Sn (373 K) by measurement -> resistivity 16 μΩ cm